Experimental results

## Nb2AlC (211 MAX phase)
Experimental results
transverse speed of sound: 4306 m/s